Measured properties

Measurements on Ni (polycrystal, hard, 293 K) yield a shear modulus of 84 GPa.